{"formula": "Fe2(PO4)(SO4)(OH)(H2O)5 (at 589 nm, diadochite (destinezite), middle principal value)", "source": "experimental", "refractive index": 1.627}
{"formula": "InP (at 317.9 nm, 300 K)", "source": "experimental", "refractive index": 3.0736}
{"formula": "SiO2 (amorphous, film, waveguide layer)", "source": "experimental", "refractive index": 1.45}
{"formula": "Na2.16Ca1.84Al4.38Si7.62O24.46Cl0.54 (at 600 nm, scapolite, natural mineral, in the basal plane)", "source": "experimental", "refractive index": 1.5664}
{"formula": "SiO2 (at 2053.1 nm, quartz, along c, 293 K)", "source": "experimental", "refractive index": 1.5282}
{"formula": "Ca3ZrSi2O9 (P21/c, at 589 nm, baghdadite, natural, about 11% Ti on Zr site, middle principal value)", "source": "experimental", "refractive index": 1.658}
{"formula": "LiTaO3 (at 500 nm, along c)", "source": "experimental", "refractive index": 2.221}
{"formula": "MgAl2O4 (Fd-3m, at 589 nm, spinel, synthetic)", "source": "experimental", "refractive index": 1.7202}
{"formula": "H2Ca5(AsO4)4(H2O)5 (at 589 nm, greatest principal value)", "source": "experimental", "refractive index": 1.615}
{"formula": "Zn5(CO3)2(OH)6 (at 589 nm, hydrozincite, least principal value)", "source": "experimental", "refractive index": 1.63}
{"formula": "Al (film, at 190.7 nm, evaporated in ultrahigh vacuum, unoxidized, composite data, 298 K)", "source": "experimental", "refractive index": 0.11}
{"formula": "CsBr (at 25800 nm, 300 K)", "source": "experimental", "refractive index": 1.6258}